Values from experiment

- Re (P63/mmc, hcp, 298 K): Poisson's ratio (lab-measured) 0.29
- UO2 (ceramic, density 10.37 g/cm3): Poisson's ratio (lab-measured) 0.302
- Ta (300 K): Poisson's ratio (lab-measured) 0.341
- Zr0.87Ce0.13O2 (P42/nmc, ceramic, tetragonal, 95% dense): Poisson's ratio (lab-measured) 0.307
- Al2O3 (ceramic, 3% porosity): Poisson's ratio (lab-measured) 0.24
- ZrB2 (hexagonal): Poisson's ratio (lab-measured) 0.15
- Cu0.53Ni0.47 (nominal 55Cu-45Ni by weight): Poisson's ratio (lab-measured) 0.291
- ZnS (β): Poisson's ratio (lab-measured) 0.32